Cu0.71Zn0.29 (573 K) by measurement -> thermal conductivity 114 W/(m K)
Cu (electrolytic copper, 173 K) by measurement -> thermal conductivity 460 W/(m K)
MnSi1.75 (lattice part, Wiedemann-Franz carrier part subtracted, along a) by measurement -> thermal conductivity 3.2 W/(m K)
Al (99%, cold-drawn wire, 300 K) by measurement -> thermal conductivity 220 W/(m K)
Al2O3 (ceramic, alumina, 1000 K) by measurement -> thermal conductivity 7 W/(m K)
UO2 (Fm-3m, fluorite, 0% porosity, 673 K) by measurement -> thermal conductivity 6.3 W/(m K)
Pt (pure, 273.15 K) by measurement -> thermal conductivity 70 W/(m K)
Al2O3 (sapphire, approximate peak value, synthetic sapphire, 30 K) by measurement -> thermal conductivity 20000 W/(m K)
AgInSe2 (I-42d, chalcopyrite, 300 K) by measurement -> thermal conductivity 3 W/(m K)
Ba (298 K) by measurement -> thermal conductivity 18 W/(m K)
Zn57Mg34Er9 (icosahedral quasicrystal, 298 K) by measurement -> thermal conductivity 4.5 W/(m K)
SiC (ceramic, hot pressed, 873 K) by measurement -> thermal conductivity 50 W/(m K)